Measurements on GaAs (film, 4e+14 carriers per cm³, epitaxial, grown by MOCVD, 77 K) yield an electron mobility of 140000 cm²/(V s).
By experiment, one obtains for InSb (film, epilayer on lattice-mismatched semi-insulating GaAs, 298 K) an electron mobility of 60000 cm²/(V s).
Measurements on Ge (very pure, drift, 290 K) yield an electron mobility of 3900 cm²/(V s).
By experiment, one obtains for GaAs (film, 6e+15 carriers per cm³, n-type, MOCVD, V/III 5, 77 K) an electron mobility of 7590 cm²/(V s).
Measurements on SiO2 (amorphous, 300 K) yield an electron mobility of 20 cm²/(V s).
By experiment, one obtains for InAs (film, 8e+16 carriers per cm³, Si-doped n-type, 0.5 um MBE film on mismatched GaAs(100), Hall, 298 K) an electron mobility of 11000 cm²/(V s).
Measurements on GaN (film, 1e+15 carriers per cm³, undoped n-type epitaxial layer on sapphire) yield an electron mobility of 406 cm²/(V s).
By experiment, one obtains for PbI2 (300 K) an electron mobility of 8 cm²/(V s).